Reported measurements

| formula | density [kg/m³], experimental |
|---|---|
| Pt0.6634Ir0.3366 (293 K) | 21900 |
| C (graphite, pyrolytic, 300 K) | 2210 |
| Cu (300 K) | 8910 |
| UB12 (Fm-3m, UB12 type) | 5820 |